## TlCaCl3
Measured results
density: 3.8 g/cm³